Rh₂S₃ is a semiconductor. Its band gap is about 0.8 eV.

LaRhSi₂ has no band gap: it is a metal.

LaRhSb is a metallic conductor, and has no band gap.

Rh₂O₃ (I) (E_g = 1.4 eV) is a semiconductor.